Reported measurements

LiH (Fm-3m, NaCl type) | experimental | unit cell a = 4.086 Å
LaRu4P12 (Im-3, filled skutterudite) | experimental | unit cell a = 8.06 Å
Ga0.5In1.5Se3 (γ1, hexagonal) | experimental | unit cell a = 7.043 Å, c = 19.13 Å
Cu0.8Zn0.2Fe2O4 (Fd-3m, powder, cubic spinel, 298 K) | experimental | unit cell a = 8.395 Å
MgF2 (tetragonal, 298 K) | experimental | unit cell a = 4.623 Å, c = 3.052 Å
(NH4)2S2O8 (monoclinic) | experimental | unit cell a = 7.846 Å, b = 8.056 Å, c = 6.142 Å
Na3Mg(PO4)(CO3) (bradleyite) | experimental | unit cell a = 8.85 Å, b = 6.63 Å, c = 5.16 Å
La0.3Sr1.4AlTa0.7O5.1 (cubic perovskite) | experimental | unit cell a = 3.868 Å
Fe2VO4 (Fd-3m, cubic spinel, 298 K) | experimental | unit cell a = 8.421 Å
SiC (hexagonal) | experimental | unit cell a = 3.073 Å, c = 15.118 Å
B (tetragonal, 196 atoms per cell) | experimental | unit cell a = 10.14 Å, c = 14.17 Å
Cu2(NH4)2P6O18(H2O)8 | experimental | unit cell a = 7.413 Å, b = 9.334 Å, c = 9.634 Å
Ca12Al14O32F2 | experimental | unit cell a = 11.964 Å
Cs2(RuCl4(H2O)(NO))Cl(H2O) | experimental | unit cell a = 11.748 Å, b = 6.973 Å, c = 16.204 Å
LiAlSi2O6 (β-spodumene) | experimental | unit cell a = 7.53 Å
Na0.891K0.009Ba0.1Nb0.9Ti0.1O3 (ceramic, tetragonal, 298 K) | experimental | unit cell a = 3.925 Å, c = 3.959 Å
Pb0.9Mn0.1Se (Fm-3m, NaCl type, solid solution limit at 720 C) | experimental | unit cell a = 6.092 Å
Mn2(PO4)(OH) (triploidite) | experimental | unit cell a = 12.366 Å, b = 13.276 Å, c = 9.943 Å
Ca3SiO5 (monoclinic M II, pseudo-orthohexagonal axes, 1273 K) | experimental | unit cell a = 12.342 Å, b = 7.143 Å, c = 25.434 Å
TlPbAsS3 (richardsollyite) | experimental | unit cell a = 8.893 Å, b = 8.415 Å, c = 8.575 Å
AuCu (P4/mmm, L1o) | experimental | unit cell a = 3.955 Å, c = 3.66 Å
CrOCl (FeOCl type) | experimental | unit cell a = 3.863 Å, b = 3.182 Å, c = 7.694 Å
CrFeAs4 (marcasite) | experimental | unit cell a = 5.37 Å, b = 6.13 Å, c = 2.93 Å
Cd4GeS6 (monoclinic) | experimental | unit cell a = 12.326 Å
CeVO4 (monoclinic, monazite-type, metastable, prepared by oxidation of CeVO3 below 400 C) | experimental | unit cell a = 6.98 Å, b = 7.22 Å, c = 6.76 Å
Al2Si2O5(OH)4 (dickite) | experimental | unit cell a = 5.15 Å, b = 8.95 Å, c = 14.42 Å
HfN (cubic) | experimental | unit cell a = 4.526 Å
(NH4)2Cd(SO4)2(H2O)6 (Tutton salt) | experimental | unit cell a = 9.37 Å, b = 12.73 Å, c = 6.28 Å
C60 (fcc fullerite) | experimental | unit cell a = 14.15 Å
TaSi2 (P6222, C40) | experimental | unit cell a = 4.77 Å, c = 6.55 Å
Cd6Ca (1/1 cubic approximant) | experimental | unit cell a = 15.68 Å
CaO (Fm-3m, NaCl type, regression of lattice parameter data, value at 0 C, 273 K) | experimental | unit cell a = 4.81 Å